formula	superconducting temperature (experimental) [K]
Cr22Hf11Sc11Ta34Ti11Zr11 (Im-3m)	4.4
Mo2N (film, fcc, dc-sputtered)	7.4
Tl2Ba2CaCu2O8 (Tl-2212, self-flux grown, nominal oxygen content)	114
PdSn (B31)	0.41
FeSe (film, 3-layer film on SrTiO3, K-dosed to 0.11 electron/Fe, approximate gap-opening temperature)	48
Nb0.254Ti0.696Mo0.05 (bcc, quenched from 1100 C)	7.4
Y1.2Mo6Se8 (R-3, Chevrel)	6.2
V3Ga (zero-disorder value)	14
YBa2Cu3O7 (film, pulsed laser deposited on biaxially textured YSZ buffer on YSZ, transition width 0.5 K)	90
DyBa2Cu3O6.95 (orthorhombic 123, approximate, value for the 123 family)	90
CaAlSi (5-fold stacked AlB2-like superstructure)	6
YS	2.8
La1.95Bi0.05CuO4.035	15
Zn (bulk)	0.85
Ti (polycrystal, 99.99% pure, as drawn)	0.46
Rh0.02U0.98	0.96
CaRh1.2Sn4.5 (cP40 (Pr3Rh2Sn13))	8.7
NbC	10
Bi3Rh (orthorhombic, NiB3 type)	3.2
YBa2Cu3O6.8 (film, approximate, epitaxial films on MgO)	85
Cr0.0175U0.9825 (β)	0.75
HgBa2Ca2Cu3O8 (polycrystal, Hg1223, onset, mixed-phase sample)	133
Re2Y (P63/mmc, C14)	1.8
U0.994Th0.006Be13 (polycrystal)	0.71